Experimental results

According to lab measurements, NaBi(MoO4)2 (I41/a, scheelite type) has an elastic constant C13 of 35.65 GPa.
According to lab measurements, Er (hexagonal, 298 K) has an elastic constant C13 of 22.6 GPa.
In the laboratory, Li2B4O7 (298 K) shows an elastic constant C13 of 32 GPa.
In the laboratory, TiO2 (tetragonal) shows an elastic constant C13 of 136 GPa.
According to lab measurements, Gd (P63/mmc, hcp, 298 K) has an elastic constant C13 of 21.3 GPa.
In the laboratory, In (300 K) shows an elastic constant C13 of 41.51 GPa.
According to lab measurements, WC (P-6m2, α-WC) has an elastic constant C13 of 267 GPa.
According to lab measurements, GaN (P63mc, wurtzite, 298 K) has an elastic constant C13 of 110 GPa.
In the laboratory, Mg0.8Fe0.2SiO3 (orthorhombic pyroxene, 298 K) shows an elastic constant C13 of 54.8 GPa.
In the laboratory, ScAlO3 (orthorhombic perovskite, orthorhombic axes, Pbnm setting) shows an elastic constant C13 of 174 GPa.
In the laboratory, ZnO (P63mc, wurtzite, 298 K) shows an elastic constant C13 of 106.1 GPa.
In the laboratory, NH4H2PO4 (tetragonal) shows an elastic constant C13 of 19.9 GPa.
According to lab measurements, Zn (hexagonal, adiabatic, 295 K) has an elastic constant C13 of 53 GPa.
In the laboratory, Sn (I41/amd, β, 301 K) shows an elastic constant C13 of 37.4 GPa.
According to lab measurements, Al2O3 (R-3c, sapphire) has an elastic constant C13 of 114 GPa.
In the laboratory, U (α, 293 K) shows an elastic constant C13 of 22 GPa.
In the laboratory, KH2AsO4 (tetragonal, 293 K) shows an elastic constant C13 of 13.58 GPa.
According to lab measurements, Er (P63/mmc, hcp, adiabatic, 300 K) has an elastic constant C13 of 24.21 GPa.
According to lab measurements, KAlSi3O8 (feldspar (microcline), monoclinic setting, 298 K) has an elastic constant C13 of 25.9 GPa.
In the laboratory, Mg (P63/mmc, hcp, adiabatic, 300 K) shows an elastic constant C13 of 21.44 GPa.